Measured properties

In the laboratory, Ge (cubic) shows a heat of fusion of 36.9 kJ/mol. According to lab measurements, Eu has a heat of fusion of 9.222 kJ/mol. In the laboratory, Y (bcc) shows a heat of fusion of 11.4 kJ/mol. In the laboratory, O2 (γ) shows a heat of fusion of 0.4451 kJ/mol. In the laboratory, SnBr4 shows a heat of fusion of 12 kJ/mol. In the laboratory, ScF3 (hexagonal) shows a heat of fusion of 62.8 kJ/mol. In the laboratory, KNO3 (R-3m, β, trigonal) shows a heat of fusion of 9.62 kJ/mol. According to lab measurements, CsCl (beta, cubic) has a heat of fusion of 20.75 kJ/mol. According to lab measurements, Mg has a heat of fusion of 9 kJ/mol. In the laboratory, Ca shows a heat of fusion of 8.54 kJ/mol. In the laboratory, CdF2 (Fm-3m, C1 (fluorite)) shows a heat of fusion of 22.6 kJ/mol. In the laboratory, Li shows a heat of fusion of 2.9 kJ/mol.